Values from experiment

| formula | refractive index, experimental |
|---|---|
| KCl (at 508.5 nm, 296 K) | 1.4962 |
| CaSO4 (Cmcm, at 686.7 nm, anhydrite, least principal value) | 1.5669 |
| Tl3AsSe3 (at 3390 nm, light polarisation listed as perpendicular, [100] acoustic wave) | 3.15 |
| Au (film, at 10000 nm, evaporated, annealed at 400 C, 293 K) | 11.5 |
| Ca3Cu5Si9O26 (C2/c, at 589 nm, liebauite, greatest principal value) | 1.734 |
| Ca2(UO2)(CO3)3(H2O)11 (Pba2, at 589 nm, liebigite, least principal value) | 1.497 |
| Be2(BO3)(OH)(H2O) (at 589 nm, berborite) | 1.58 |
| As2S3 (amorphous, at 589 nm) | 2.59 |